Experimental results

compound & method & Curie temperature [K] \\
\hline
Pr0.8Gd0.2B4 (antiferromagnetic below 10.7 K) & experiment & 18.2 \\
ErRh4B4 (onset of ferromagnetic order on cooling, zero field) & experiment & 0.9 \\
Mn2VAl (Fm-3m, L2_1 Heusler) & experiment & 730 \\
Dy (α′) & experiment & 89 \\
Bi2CuMnO6 (double perovskite) & experiment & 340 \\
Fe3Al (Fm-3m, D03, approximate, in D03 state) & experiment & 780 \\
Co2MnGa (L21) & experiment & 694 \\
ErCo11Ti (I4/mmm, ThMn12 type) & experiment & 1066 \\
La0.7Ag0.3MnO3 & experiment & 306 \\
Ni0.9588Zn0.0412 & experiment & 573 \\
MnTa3S6 (approximate) & experiment & 80 \\
Gd6Mn23 & experiment & 478 \\
Fe70Cr10B20 (amorphous, approximate, melt-spun ribbon, nominal composition) & experiment & 400 \\
Gd3Fe5O12 (Ia-3d, garnet, ferrimagnetic ordering, listed as Neel temperature) & experiment & 564 \\
Y2Fe14B & experiment & 591 \\
Tm (to c-axis ferrimagnetic cone structure) & experiment & 32 \\
Mn0.33NbSe2 (weak ferromagnetism) & experiment & 22 \\
BiMnO3 & experiment & 100 \\
Ti8Fe3Ru18B8 & experiment & 210 \\
MnFe0.95P0.595Si0.33B0.075 & experiment & 282 \\
Fe2F5(H2O)2 (ferrimagnetic ordering, printed as T_N) & experiment & 48 \\
Tm (hcp) & experiment & 32 \\
MnAs (P63/mmc, NiAs type, first-order magnetostructural transition to paramagnetic MnP-type phase) & experiment & 318 \\
Gd3AlFe4O12 & experiment & 435 \\
Y2.75Bi0.25Fe4AlO12 & experiment & 430 \\
La0.67Ba0.33MnO3 (film, rhombohedral) & experiment & 343 \\
UAsS (P4/nmm, PbFCl type) & experiment & 123 \\
Fe3Pt & experiment & 453 \\
DyTiO3 (Pnma) & experiment & 64 \\
CsAgF3 (Pnma, GdFeO3 type) & experiment & 50 \\
Fe (alpha-ferrite) & experiment & 1043 \\
FeRhCu0.0833 & experiment & 486 \\